Experimental results

composition, source, thermal conductivity [W/(m K)]
"C60 (fullerite, fcc)", measured, 0.4
"GdVO4 (2% Yb-doped, in the basal plane)", measured, 7.1
"BeO (ceramic, 99.25% BeO, about 95% dense, 373 K)", measured, 264
Cu2Se (local value of second phase in Pb-doped BiCuSeO), measured, 0.782